Measured properties

[experimental] Hg3Se2Br2 (monoclinic): unit cell = a = 17.529 Å, b = 9.408 Å, c = 9.775 Å